Measured properties

## NaNbO3 (monoclinic, pseudocubic supercell, 2x4x2, 293 K)
Measured results
unit cell: a = 7.828 Å, b = 15.524 Å, c = 7.828 Å

## Sm3Ba4Na3(PO4)6F2 (P63/m, apatite)
Measured results
unit cell: a = 9.759 Å, c = 7.243 Å

## NaSi7O13(OH)3(H2O)3 (magadiite, natural, tetragonal indexing)
Measured results
unit cell: a = 12.62 Å, c = 15.573 Å

## Pb14.6Sb14.4O0.2S36 (chovanite, monoclinic)
Measured results
unit cell: a = 48.293 Å

## Tm3Ru4Ge13 (Pm-3n, Pr3Rh4Sn13 type)
Measured results
unit cell: a = 8.93 Å

## K9Na(Fe(CN)5NO)5(H2O)4.8
Measured results
unit cell: a = 30 Å, b = 16.053 Å, c = 11.272 Å

## NbH0.05 (body-centred cubic)
Measured results
unit cell: a = 3.311 Å

## ErB6O9(OH)3 (R3c)
Measured results
unit cell: a = 8.37 Å, c = 20.585 Å

## YCu3Co4O12 (Im-3, cubic AA'3B4O12-type perovskite)
Measured results
unit cell: a = 7.12 Å

## Be (293 K)
Measured results
unit cell: a = 2.286 Å, c = 3.584 Å

## HfFeGe2 (ZrCrSi2 type)
Measured results
unit cell: a = 10.116 Å, b = 9.14 Å, c = 7.968 Å

## ScAl2 (Fd-3m, MgCu2 type)
Measured results
unit cell: a = 7.579 Å

## Cd(OH)1.93Cl0.07 (VI)
Measured results
unit cell: a = 3.4 Å, c = 9.9 Å

## Tc2Al3 (trigonal)
Measured results
unit cell: a = 4.16 Å, c = 5.13 Å

## CuBe (Pm-3m, CsCl type)
Measured results
unit cell: a = 2.705 Å

## Fe2.49Mg0.27O4 (powder, maghemite)
Measured results
unit cell: a = 8.343 Å, c = 25.01 Å